Laboratory data

As measured, SiC (ceramic, 6H, 15R and 3C mixture, commercial SiC-N, mixed polytypes, 40 N load) is found to have a Knoop hardness of 19 GPa. As measured, BN (F-43m, (111) face, zincblende, load 4.9 N, along [1-10], 298 K) is found to have a Knoop hardness of 39 GPa. Al2O3 (ceramic, 1 kg load, fine-grained cutting tool, 298 K) was studied experimentally, and its Knoop hardness equals 15 GPa.